Values from experiment

- EuC2: magnetic order (lab-measured) ferromagnetic
- TbSb: magnetic order (lab-measured) antiferromagnetic